Some typical values of the bandgap are 1.0 eV for La4FeSb2S10, 2.6 eV for Tl2Ge2S5, 3.42 eV for zinc thioaluminate and 2.42 eV for CdS (wurtzite).